[measured] NaCrSi2O6 (C2/c, at 589 nm, ureyite, synthetic, hydrothermal at 20 kbar, least principal value): refractive index = 1.8
[measured] Na2Al2Si3O10(H2O)2 (at 589 nm, natrolite, least principal value): refractive index = 1.5
[measured] FeOOH (at 589 nm, goethite, middle principal value): refractive index = 2.4
[measured] K2Pu(NO3)6 (at 589 nm, middle principal value): refractive index = 1.6
[measured] Ni (at 200 nm, 298 K): refractive index = 1
[measured] AgCl (long-wavelength limit, n infinity): refractive index = 2
[measured] CdS (at 3390 nm, along c): refractive index = 2.3
[measured] AlO(OH) (at 589 nm, V, least principal value): refractive index = 1.6
[measured] NaAl(SO4)2(H2O)11 (C2/c, at 589 nm, mendozite, least principal value): refractive index = 1.4
[measured] CaB6O10(H2O)5 (P21/c, at 589 nm, gowerite, middle principal value): refractive index = 1.5
[measured] NaBeCaSi2O6F (at 589 nm, leucophane, synthetic crystals, greatest principal value): refractive index = 1.6
[measured] PbCO3 (at 589 nm, middle principal value): refractive index = 2.1
[measured] NaNO2 (at 643.8 nm, along c): refractive index = 1.7
[measured] Na22K(SO4)9(CO3)2Cl (P63/m, at 589 nm, hanksite, along c): refractive index = 1.5
[measured] NaAlSi2O6 (at 589 nm, jadeite, relatively pure natural mineral, approximate, greatest principal value): refractive index = 1.7
[measured] LiNb0.08Ta0.92O3 (at 1060 nm, along c, 293 K): refractive index = 2.1
[measured] GaSe (at 10600 nm, in the basal plane): refractive index = 2.8
[measured] Ca3Mg(SiO4)2 (at 589 nm, greatest principal value): refractive index = 1.7
[measured] PbTiO3 (tetragonal, along c, 293 K): refractive index = 2.6
[measured] K8CaSi10O25 (at 589 nm, in the basal plane): refractive index = 1.5
[measured] ZnSe (at 550 nm): refractive index = 2.7
[measured] Ca6(SiO4)(Si2O7)(OH)2 (at 589 nm, dellaite, triclinic): refractive index = 1.7
[measured] KH2PO4 (ordinary index, in the basal plane): refractive index = 1.5
[measured] AgK(CN)2 (at 589 nm, along c, 298 K): refractive index = 1.6
[measured] SiO2 (amorphous, film, thermal oxide grown at 1100 C on Si(111)): refractive index = 1.5
[measured] CaSO4 (at 589 nm, uniaxial form, in the basal plane): refractive index = 1.5
[measured] Fe7Si8O22F2 (at 589 nm, cummingtonite, monoclinic, greatest principal value): refractive index = 1.7
[measured] Fe4Ti3SbO13(OH) (P21/m, at 589 nm, derbylite, least principal value): refractive index = 2.5
[measured] Ta2O5 (film, at 630 nm, crystalline, annealed at 750 C): refractive index = 2.1
[measured] C (Fd-3m, at 400 nm, diamond): refractive index = 2.5
[measured] CaAl2Si6O16(H2O)5 (heulandite, single listed index): refractive index = 1.5
[measured] KH2PO4 (at 546 nm, along c): refractive index = 1.5